Np
Band gap: 0 eV

NpRh₂Sn
Band gap: 0 eV